Reported measurements

- Al2O3 (film, reactively RF sputtered): static permittivity (experimental) 8
- MgNb2O6 (at 5-500 kHz, along b, 298 K): static permittivity (experimental) 21
- SiO2 (quartz, transverse piezoelectric effect): static permittivity (experimental) 4.5
- InAs: static permittivity (experimental) 16
- Sr(Y0.5Nb0.5)O3 (ceramic, at microwave frequency): static permittivity (experimental) 28
- KCr(SO4)2(H2O)12 (at 175 kHz, 100 to 240 K): static permittivity (experimental) 6.5
- BaTiO3 (ceramic, poled, along poling axis): static permittivity (experimental) 1260
- Si (high-resistivity): static permittivity (experimental) 12